formula & method & unit cell \\
\hline
SnTe (1e+21 carriers per cm³, orthorhombic low-temperature modification, p-type, 16 K) & experiment & b = 6.29 Å, c = 6.31 Å \\
Y2PdGe3 (P6/mmm, powder, AlB2 type) & experiment & a = 4.24 Å, c = 3.96 Å \\
BaNd2S4 (I-43d, Th3P4 type) & experiment & a = 8.79 Å \\
UO (Fm-3m, rock salt, sample also contained UO2, possibly some carbide or nitride) & experiment & a = 4.93 Å \\
MnSeO4 (β, ZnSO4 type) & experiment & a = 4.96 Å \\
BiCrO3 (perovskite, triclinic perovskite pseudocell, 300 K) & experiment & a = 3.91 Å, b = 3.87 Å, c = 3.91 Å \\
BaLaTh(VO4)3 (monazite type) & experiment & a = 7.07 Å, b = 7.32 Å, c = 6.81 Å \\
AlCl3 (monoclinic AlCl3 type) & experiment & a = 5.92 Å, b = 10.22 Å, c = 6.16 Å \\
Hg2Cl2 (I4/mmm, calomel) & experiment & a = 4.48 Å, c = 10.91 Å \\
In1.5Mo6Se6 (M2Mo6X6 type, hexagonal) & experiment & a = 8.71 Å, c = 4.5 Å \\
Cu2ZnSiSe4 (orthorhombic, wurtzite-derived) & experiment & a = 7.83 Å \\
Fe2Al5 (orthorhombic) & experiment & a = 7.68 Å, b = 6.4 Å, c = 4.2 Å \\
PuF6 (orthorhombic) & experiment & a = 9.91 Å, b = 8.94 Å, c = 5.21 Å \\
Cr3P (I-4, Fe3P type) & experiment & a = 9.15 Å, c = 4.57 Å \\
GaS (film, face-centred cubic, as-deposited polycrystalline MOCVD film) & experiment & a = 5.4 Å \\
NbZn2 (P63/mmc, MgNi2 type (C36)) & experiment & a = 5.05 Å, c = 16.32 Å \\